Measured properties

AgInSe2 (Fm-3m, disordered NaCl, metastable high-pressure phase, measured at 1 bar, 300 K) was studied experimentally, and its unit cell equals a = 5.69 Å. PbSO3 (scotlandite, monoclinic) was studied experimentally, and its unit cell equals c = 6.405 Å. As measured, ZrFe2 (cubic) is found to have a unit cell of a = 7.07 Å. As measured, Gd6CdSi2S14 is found to have a unit cell of a = 9.985 Å, c = 5.635 Å. NaBrO3 (303 K) was studied experimentally, and its unit cell equals a = 6.707 Å. As measured, Na2H2P2O7(H2O)6 is found to have a unit cell of a = 14.099 Å, b = 6.959 Å, c = 13.455 Å. NdSeF (P4/nmm, PbFCl type) was studied experimentally, and its unit cell equals c = 7.12 Å. PrCo12B6 (R-3m, SrNi12B6 type, 298 K) was studied experimentally, and its unit cell equals c = 7.468 Å. Al2O3 (θ) was studied experimentally, and its unit cell equals a = 5.62 Å, c = 11.79 Å. Co (hcp, 298 K) was studied experimentally, and its unit cell equals a = 2.507 Å, c = 4.069 Å. As measured, DyBa2Cu3O7 (orthorhombic 123) is found to have a unit cell of a = 3.828 Å. GaS0.25Se0.75 (P63/mmc, GaS type) was studied experimentally, and its unit cell equals a = 3.689 Å, c = 15.871 Å. As measured, BeF2 (hexagonal, C8 type) is found to have a unit cell of a = 4.72 Å, c = 5.18 Å. PbSnO3 (pseudo-monoclinic perovskite, pseudo-monoclinic perovskite subcell) was studied experimentally, and its unit cell equals a = 4.076 Å, b = 4.043 Å, c = 4.076 Å. H (Fm-3m, α, fcc, solid H2, below -271.9 C) was studied experimentally, and its unit cell equals a = 5.338 Å. HgTe was studied experimentally, and its unit cell equals a = 6.46 Å. As measured, Cs2MnGe3S8 (monoclinic) is found to have a unit cell of a = 7.372 Å, b = 17.114 Å, c = 12.648 Å. As measured, LaSrNiO4 (I4/mmm, powder, K2NiF4 type) is found to have a unit cell of a = 3.82 Å, c = 12.42 Å. P4S10 was studied experimentally, and its unit cell equals a = 9.07 Å, b = 9.07 Å, c = 9.16 Å. As measured, Sr2Y2.67Sn3S12 (hexagonal) is found to have a unit cell of a = 11.6 Å, c = 3.948 Å. As measured, Sc2O3 (cubic) is found to have a unit cell of a = 9.84 Å. WC0.45 (P63/mmc, L'3 (W2C)) was studied experimentally, and its unit cell equals a = 2.992 Å, c = 4.722 Å. HgBa2CaCu2O6 (Hg-1212) was studied experimentally, and its unit cell equals a = 3.86 Å, c = 12.71 Å. As measured, GeSe0.75Te0.25 (hexagonal, long-c polytype) is found to have a unit cell of a = 3.82 Å. As measured, CaCl2 (hydrophilite, synthetic) is found to have a unit cell of a = 6.25 Å, b = 6.44 Å, c = 4.21 Å. RbCeSiS4 (orthorhombic) was studied experimentally, and its unit cell equals a = 17.168 Å, b = 6.649 Å, c = 6.471 Å. As measured, MgSO4(H2O)7 (epsomite) is found to have a unit cell of a = 11.868 Å, b = 11.996 Å, c = 6.857 Å. CeCO3F (P-62c, bastnäsite, natural mineral, mixed rare earths) was studied experimentally, and its unit cell equals a = 7.129 Å. Cs2KAgF6 (cubic) was studied experimentally, and its unit cell equals a = 9.175 Å. As measured, Nd2CuO4 (ceramic, tetragonal, 298 K) is found to have a unit cell of a = 3.942 Å, c = 12.165 Å. As measured, CsRh(SO4)2(H2O)12 (Pa-3, cubic H4_13) is found to have a unit cell of a = 12.3 Å. As measured, FeSi2 (P4/mmm, α) is found to have a unit cell of c = 5.136 Å.